Measurements on SiO2 (quartz, ultrasonic frequency, 298 K) yield a piezoelectric coefficient d11 of 2.3 pC/N.

By experiment, one obtains for La3Ga5SiO14 (langasite) a piezoelectric coefficient d11 of 6.3 pC/N.

Measurements on SiO2 (α-quartz) yield a piezoelectric coefficient d11 of -2.2 pC/N.

By experiment, one obtains for SiO2 (α quartz, X-cut bar, longitudinal, approximate) a piezoelectric coefficient d11 of 2.2 pC/N.